Laboratory data

composition	Schottky barrier for electrons (lab-measured) [eV]
InP ((110) face, in situ cleaved, n-type, with Pd)	0.6
SiC (P63mc, 4H, Si-face, hydrogen-terminated before metallization, with Ti)	1.17
Si (n-type, with MoSi2)	0.55
CdS (vacuum cleaved, with Pt, 300 K)	0.86